Values from experiment

As measured, Fe2Si2O6 (clinoferrosilite) is found to have a unit cell of a = 9.71 Å, b = 9.087 Å, c = 5.228 Å. ZrO2 (P42/nmc, tetragonal, pseudo-cubic fluorite-type cell, extrapolated to 0 K) was studied experimentally, and its unit cell equals a = 5.05 Å, c = 5.18 Å. As measured, S7NH (orthorhombic) is found to have a unit cell of a = 8.04 Å, b = 13.03 Å, c = 7.61 Å. PtO2 (P-3m1) was studied experimentally, and its unit cell equals a = 3.1 Å, c = 4.14 Å. LiCr0.05Mn0.95O2 (powder, monoclinic) was studied experimentally, and its unit cell equals a = 5.431 Å, b = 2.807 Å, c = 5.385 Å. XeF3Sb2F11 (triclinic cell) was studied experimentally, and its unit cell equals a = 8.237 Å, b = 9.984 Å, c = 8.004 Å. As measured, MoS2Eu0.89(NH3)0.9 is found to have a unit cell of a = 3.2 Å. CdInSbS4 (cubic) was studied experimentally, and its unit cell equals a = 10.8 Å. PtO2 (powder, β, CaCl2 type) was studied experimentally, and its unit cell equals a = 4.488 Å, b = 4.533 Å, c = 3.138 Å. Fe3O4 (Fd-3m, cubic spinel, cubic phase above Verwey transition) was studied experimentally, and its unit cell equals a = 8.394 Å. Ce2SnSe5 (tetragonal) was studied experimentally, and its unit cell equals a = 6.12 Å, c = 8.59 Å. Cu2FeSnSe4 (tetragonal) was studied experimentally, and its unit cell equals a = 5.705 Å. As measured, LaAs (Fm-3m, NaCl type) is found to have a unit cell of a = 6.125 Å. As measured, MnO (Fm-3m, NaCl type (B1), 299 K) is found to have a unit cell of a = 4.436 Å. As measured, CuYb5Pb3Se11 (orthorhombic) is found to have a unit cell of a = 4.049 Å, b = 13.399 Å. Tb6Al3.33S14 (Ce6Al3.33S14 type) was studied experimentally, and its unit cell equals a = 9.67 Å, c = 6.07 Å. Ca10(PO4)6(OH)2 (apatite) was studied experimentally, and its unit cell equals a = 9.418 Å. K2CdFe(NO2)6 (J2_1 or related) was studied experimentally, and its unit cell equals a = 10.17 Å. Bi2TeS (ingodite) was studied experimentally, and its unit cell equals a = 4.248 Å, c = 23.22 Å. As measured, BiFe3(PO4)2(OH)6 (R-3m, zairite) is found to have a unit cell of a = 7.015 Å, c = 16.365 Å. Ba0.6K0.4BiO2.528 (polycrystal, cubic perovskite, oxygen-deficient, annealed in N2) was studied experimentally, and its unit cell equals a = 4.324 Å. As measured, Ca10(SiO4)2.4(PO4)1.2(SO4)2.4Cl2 (powder, hexagonal) is found to have a unit cell of a = 9.662 Å, c = 6.844 Å. As measured, Sm2Si2O7 (P41) is found to have a unit cell of a = 6.693 Å, c = 24.384 Å. As measured, PdSe2 (distorted pyrite type, oP12) is found to have a unit cell of a = 5.741 Å, b = 5.866 Å, c = 7.691 Å. Ag8SnSe6 (β', 298 K) was studied experimentally, and its unit cell equals a = 11.07 Å. As measured, NaF (Fm-3m, rock salt) is found to have a unit cell of a = 4.615 Å. As measured, TiH2 (Fm-3m, CaF2 type) is found to have a unit cell of a = 4.448 Å. As measured, YCo0.7Cu0.3 (I41/amd, MoB type) is found to have a unit cell of a = 3.971 Å, c = 21.08 Å. CdTe (zincblende, 300 K) was studied experimentally, and its unit cell equals a = 6.48 Å. As measured, B (β-tetragonal (T-192)) is found to have a unit cell of a = 10.12 Å, c = 14.14 Å. As measured, Pb3Bi2S6 (lillianite, synthetic) is found to have a unit cell of a = 13.5 Å, b = 20.7 Å. Gd5Si4 (powder, Pearson-VII peak shape, final refinement) was studied experimentally, and its unit cell equals a = 7.488 Å, b = 14.75 Å, c = 7.75 Å.